{"formula": "CaMgSiO4 (monticellite (olivine), mean of 4 bonds, T site, for Si-O)", "source": "measured", "bond length [Å]": 1.637}
{"formula": "Tb80Ga20 (amorphous, asymmetric line shape analysis, for Ga-Tb, 200 K)", "source": "measured", "bond length [Å]": 3.12}
{"formula": "Mn (cubic complex, for Mn-Mn, 298 K)", "source": "measured", "bond length [Å]": 2.24}
{"formula": "Pb(SCN)2 (for Pb-N)", "source": "measured", "bond length [Å]": 2.7}
{"formula": "NbCl4 (metal-metal distance within pair, paired phase, for Nb-Nb)", "source": "measured", "bond length [Å]": 3.06}
{"formula": "Al2Si2O5(OH)4 (Cc, nacrite, mean over octahedral site Al(2), for Al-O)", "source": "measured", "bond length [Å]": 1.92}
{"formula": "Zn (hcp, for Zn-Zn, 298 K)", "source": "measured", "bond length [Å]": 2.66}
{"formula": "Na2S2O4 (for S-S)", "source": "measured", "bond length [Å]": 2.39}